RbCl (at 10600 nm) by measurement -> refractive index 1.46
Ca2Mn3Si3O12(OH) (at 589 nm, orientite, least principal value) by measurement -> refractive index 1.756
TlV(SO4)2(H2O)12 (at 589 nm, alum) by measurement -> refractive index 1.514
TiO2 (P42/mnm, at 589 nm, rutile, along c) by measurement -> refractive index 2.89